Reported measurements

- Ca (3p, for Ca): core-level binding energy (experimental) 25 eV
- Tc (4p1/2, for Tc): core-level binding energy (experimental) 39 eV
- Ca (3s, for Ca): core-level binding energy (experimental) 44.2 eV
- Mn (2p1/2, for Mn): core-level binding energy (experimental) 649.7 eV
- CaCO3 (R-3c, calcite, 2p1/2, untreated mineral surface, for Ca): core-level binding energy (experimental) 350.08 eV
- CaWO4 (I41/a, scheelite, 4f, C 1s at 284.8 eV, for W): core-level binding energy (experimental) 35.31 eV
- Dy (4d5/2, multiplet-split, for Dy): core-level binding energy (experimental) 153.6 eV
- Ni (3p (M2,3), for Ni): core-level binding energy (experimental) 67 eV
- U (5s, for U): core-level binding energy (experimental) 321 eV
- Tb (4d3/2, for Tb): core-level binding energy (experimental) 150.5 eV
- Na2WO4(H2O)2 (3d5/2, for W): core-level binding energy (experimental) 1810.4 eV
- BN (1s, for N): core-level binding energy (experimental) 397.9 eV